[measured] BeSiZr (P63/mmc, Ni2In type): unit cell = a = 3.71 Å, c = 7.19 Å